Laboratory data

composition & method & linear thermal expansion coefficient [10⁻⁶/K] \\
\hline
TiB2 (P6/mmm, AlB2 type) & experiment & 8.1 \\
LaAlO3 (perovskite, pseudocubic cell) & experiment & 10 \\